Experimental results

Yb (fcc, heat of sublimation at 25 C, 298 K) | experimental | cohesive energy 36.473 kcal/mol
La (heat of atomization) | experimental | cohesive energy 104 kcal/mol
Pr (sublimation enthalpy at 25 C, 298 K) | experimental | cohesive energy 85.3 kcal/mol
Ni (heat of sublimation of the metal) | experimental | cohesive energy 103 kcal/mol
Yb | experimental | cohesive energy 37.1 kcal/mol
Zr (P63/mmc, hcp, latent heat of sublimation) | experimental | cohesive energy 142 kcal/mol
Au (latent heat of vaporization) | experimental | cohesive energy 90.7 kcal/mol
Ti (enthalpy of atomization) | experimental | cohesive energy 112.5 kcal/mol